Measured properties

Ag (Fm-3m, 3C, calculated from X-ray cell) was studied experimentally, and its density equals 10.497 g/cm³.
As measured, UCo4B4 (P42/nmc, CeCo4B4 type) is found to have a density of 9.39 g/cm³.